Measured properties

| compound | bulk modulus [GPa], measured |
|---|---|
| C70 (fcc, 365 K) | 7.9 |